When La2(SO4)3(H2O)9 (P63/m, at 589 nm, hexagonal) is measured, the refractive index is 1.564.
When Si (Fd-3m, at 4300 nm, diamond) is measured, the refractive index is 3.42.
Researchers measured In2O3 (film, at 500 nm) and found that its refractive index is 2.
When SrSO4 (at 589 nm, celestine, middle principal value) is measured, the refractive index is 1.6245.
When Ca(VO)2(PO4)2(H2O)5 (at 589 nm, sincosite, approximate, along c) is measured, the refractive index is 1.655.
Researchers measured K3Na(SO4)2 (at 589 nm, glaserite, in the basal plane) and found that its refractive index is 1.4901.
Researchers measured BaTiO3 (tetragonal, along c, 298 K) and found that its refractive index is 2.35.
When Be2BO3(OH) (at 589 nm, hambergite, greatest principal value) is measured, the refractive index is 1.625.
When Pb3(CO3)2(OH)2 (approximate single value) is measured, the refractive index is 2.
When Bi3O(AsO4)2OH (at 589 nm, greatest principal value) is measured, the refractive index is 2.195.
Researchers measured ThAl(UO2)7(PO4)4O2(OH)5(H2O)15 (P-1, at 589 nm, althupite, triclinic, least principal value) and found that its refractive index is 1.62.
When Pb5(PO4)3Cl (P63/m, at 589 nm, pyromorphite, apatite type, along c) is measured, the refractive index is 2.05.